Measurements on UO2 (293 K) yield a linear thermal expansion coefficient of 8.7 10⁻⁶/K.

Measurements on CrB (CrB type) yield a linear thermal expansion coefficient of 12 10⁻⁶/K.

By experiment, one obtains for Th0.9Nd0.1O1.95 (293 to 1473 K) a linear thermal expansion coefficient of 11 10⁻⁶/K.

By experiment, one obtains for La0.7Sr0.3Co0.2Fe0.8O3 (oxygen-nonstoichiometric (3-delta), 303 to 1273 K) a linear thermal expansion coefficient of 16 10⁻⁶/K.